{"formula": "CaMg(CO3)2 (298.15 K)", "source": "lab-measured", "standard entropy [J/(mol K)]": 155.18}
{"formula": "USi2 (tetragonal, 298 K)", "source": "lab-measured", "standard entropy [J/(mol K)]": 82}
{"formula": "Hg2Cl2 (298 K)", "source": "lab-measured", "standard entropy [J/(mol K)]": 195.8}
{"formula": "HgCl2 (298 K)", "source": "lab-measured", "standard entropy [J/(mol K)]": 146}